Reported measurements

Researchers measured CrSi2 (298.15 K) and found that its heat capacity is 63.58 J/(mol K). When PbO2 (273 K) is measured, the heat capacity is 63.1 J/(mol K). Researchers measured Tm (298 K) and found that its heat capacity is 27.2 J/(mol K). Researchers measured Tb (298 K) and found that its heat capacity is 28.89 J/(mol K). Researchers measured BaCl2 (Pnma, C23, 298 K) and found that its heat capacity is 75.3 J/(mol K). Researchers measured RbI (Fm-3m, B1, 298.15 K) and found that its heat capacity is 52.5 J/(mol K). Researchers measured Mg (mean over 0-100 C, 273 to 373 K) and found that its heat capacity is 25.23 J/(mol K). When P4O10 (298 K) is measured, the heat capacity is 211.71 J/(mol K).